formula, source, density [g/cm³]
ThB4 (tetragonal), experimental, 8.5
AmH2 (298 K), experimental, 11
Ti2S3 (hexagonal), experimental, 3.6
"YLaPbSi2S8 (trigonal, calculated from X-ray cell)", experimental, 4.1
Fe3(OH)6Fe2Al(Si3AlO10)(OH)2 (chamosite), experimental, 3.2
"Sn (diamond, 293 K)", experimental, 5.8
"KAlSi3O8 (orthoclase, given as specific gravity)", experimental, 2.5
"CaAl2Si2O7(OH)2(H2O) (Cmcm, lawsonite)", experimental, 3